{"formula": "Ga2Te3 (α, 300 K)", "source": "lab-measured", "density [g/cm³]": 5.57}
{"formula": "Ca9Al2V28O80(H2O)56 (I41/amd, sherwoodite, calculated from unit cell)", "source": "lab-measured", "density [g/cm³]": 2.58}
{"formula": "Cr1.5Fe0.2 (Pm-3m, ferchromide, calculated from cell)", "source": "lab-measured", "density [g/cm³]": 6.18}
{"formula": "Na (Im-3m, bcc (A2))", "source": "lab-measured", "density [g/cm³]": 0.954}
{"formula": "Se (hexagonal chains, 298 K)", "source": "lab-measured", "density [g/cm³]": 4.81}
{"formula": "BN (F-43m, zincblende, theoretical density from lattice)", "source": "lab-measured", "density [g/cm³]": 3.489}
{"formula": "NH4NO3 (Pmmn, orthorhombic, G0_11)", "source": "lab-measured", "density [g/cm³]": 1.725}
{"formula": "Ca (α, fcc, 293.2 K)", "source": "lab-measured", "density [g/cm³]": 1.55}
{"formula": "B(OH)3 (sassolite, triclinic)", "source": "lab-measured", "density [g/cm³]": 1.48}
{"formula": "BiOF (P4/nmm, zavaritskite, synthetic)", "source": "lab-measured", "density [g/cm³]": 9}
{"formula": "Fe5(SO4)6(OH)2(H2O)20 (P-1, copiapite)", "source": "lab-measured", "density [g/cm³]": 2.118}
{"formula": "NaCaB5O9(H2O)5 (probertite, monoclinic)", "source": "lab-measured", "density [g/cm³]": 2.14}
{"formula": "BeSO4(H2O)4 (I-4c2, tetragonal)", "source": "lab-measured", "density [g/cm³]": 1.713}
{"formula": "K4MnCl6 (chlormanganokalite)", "source": "lab-measured", "density [g/cm³]": 2.31}
{"formula": "Ga4Sb36S60 (amorphous)", "source": "lab-measured", "density [g/cm³]": 4.133}
{"formula": "FeCO3 (R-3c, siderite, specific gravity, natural mineral)", "source": "lab-measured", "density [g/cm³]": 3.85}
{"formula": "Cu (wire, printed as specific gravity)", "source": "lab-measured", "density [g/cm³]": 8.9}
{"formula": "Pb3SeO5 (tetragonal, X-ray density)", "source": "lab-measured", "density [g/cm³]": 7.91}
{"formula": "Ag8GeTe6 (γ, cubic, experimental, not X-ray)", "source": "lab-measured", "density [g/cm³]": 7.22}
{"formula": "AlN (ceramic, sintered with Y2O3 24 to 96 h at 1900 C, no grain boundary phase left)", "source": "lab-measured", "density [g/cm³]": 3.263}
{"formula": "Co3(AsO4)2(H2O)8 (erythrite, synthetic crystals, specific gravity)", "source": "lab-measured", "density [g/cm³]": 3.178}
{"formula": "NH4Cl (sal ammoniac)", "source": "lab-measured", "density [g/cm³]": 1.53}
{"formula": "CaHo2Te4 (rhombohedral)", "source": "lab-measured", "density [g/cm³]": 6.15}
{"formula": "CdGa2Te4 (I-4, thiogallate type, X-ray density)", "source": "lab-measured", "density [g/cm³]": 5.771}